Reported measurements

Q: What Néel temperature has been measured for Sr2NiWO6 (B-site ordered perovskite)?
A: 54 K.

Q: What Néel temperature has been measured for MnSn2 (I4/mcm, CuAl2 (C16) type)?
A: 324 K.

Q: What Néel temperature has been measured for CrPS4 (bulk, approximate)?
A: 40 K.

Task: give the experimental result for La2CoO4.
Answer: Néel temperature 275 K

Task: give the experimental result for KMnF3 (Pnma).
Answer: Néel temperature 88 K

Task: give the experimental result for Tm2O2SO4 (powder).
Answer: Néel temperature 1.8 K

Q: What Néel temperature has been measured for Ni(IO3)2(H2O)2 (β)?
A: 3 K.

Q: What Néel temperature has been measured for MnF2 (rutile)?
A: 67 K.

Q: What Néel temperature has been measured for CeMo6S8 (magnetic ordering, probably antiferromagnetic)?
A: 2.5 K.

Q: What Néel temperature has been measured for TbMo6S8 (Chevrel phase)?
A: 0.9 K.

Q: What Néel temperature has been measured for Gd2O2S?
A: 5.7 K.

Q: What Néel temperature has been measured for Cr0.991Ru0.009?
A: 496 K.

Task: give the experimental result for NdCoAsO (P4/nmm, polycrystal, approximate; ferromagnetic-antiferromagnetic transition, at 1 kOe).
Answer: Néel temperature 15 K

Task: give the experimental result for CsNiCl3 (upper of two transitions).
Answer: Néel temperature 4.8 K

Q: What Néel temperature has been measured for GdB6?
A: 15 K.

Task: give the experimental result for Cr2O3 (corundum).
Answer: Néel temperature 306 K